Task: give the experimental result for GaN (low field, 298 K).
Answer: hole mobility 0.001 m²/(V s)

Q: What hole mobility has been measured for Si (4e+13 carriers per cm³, intrinsic, read from graph, 423 K)?
A: 0.022 m²/(V s).

Task: give the experimental result for InP (F-43m, zincblende, highest value, Hall, 300 K).
Answer: hole mobility 0.015 m²/(V s)

Q: What hole mobility has been measured for Sb2Te3 (R-3m, hexagonal axes, R-3m, approximate value, 300 K)?
A: 0.03 m²/(V s).

Q: What hole mobility has been measured for B (298 K)?
A: 0.001 m²/(V s).

Q: What hole mobility has been measured for CdTe (highest reported value, Hall, 300 K)?
A: 0.006 m²/(V s).

Task: give the experimental result for InSb (highest purity material, 77 K).
Answer: hole mobility 1 m²/(V s)

Q: What hole mobility has been measured for Si (bulk, 298 K)?
A: 0.05 m²/(V s).

Q: What hole mobility has been measured for InSb (298 K)?
A: 0.07 m²/(V s).

Task: give the experimental result for InAs (nearly intrinsic, 300 K).
Answer: hole mobility 0.046 m²/(V s)

Q: What hole mobility has been measured for CdS (intrinsic, drift, 300 K)?
A: 0.005 m²/(V s).

Task: give the experimental result for Si (diamond cubic, maximum value, 300 K).
Answer: hole mobility 0.047 m²/(V s)

Task: give the experimental result for As2Se3 (lightly doped).
Answer: hole mobility 0.0045 m²/(V s)

Q: What hole mobility has been measured for FeSi2 (298 K)?
A: 0.05 m²/(V s).

Q: What hole mobility has been measured for CdS (300 K)?
A: 0.002 m²/(V s).

Task: give the experimental result for Si (high-quality, intrinsic, 298 K).
Answer: hole mobility 0.045 m²/(V s)

Task: give the experimental result for CdSe (300 K).
Answer: hole mobility 0.01 m²/(V s)

Q: What hole mobility has been measured for Bi (along c, 80 K)?
A: 3.33 m²/(V s).

Q: What hole mobility has been measured for C (P63/mmc, 7e+18 carriers per cm³, graphite, majority holes, in the basal plane, Hall, 300 K)?
A: 1.01 m²/(V s).

Q: What hole mobility has been measured for Sn (grey, 293 K)?
A: 0.1 m²/(V s).

Q: What hole mobility has been measured for SiC (F-43m, 3C, undoped, 300 K)?
A: 0.005 m²/(V s).

Q: What hole mobility has been measured for Si (approximate, 298 K)?
A: 0.05 m²/(V s).

Task: give the experimental result for SnTe (Fm-3m, NaCl type, approximate value, 77 K).
Answer: hole mobility 0.32 m²/(V s)

Q: What hole mobility has been measured for Si (1e+16 carriers per cm³, p-type, approximate, read from graph, 298 K)?
A: 0.04 m²/(V s).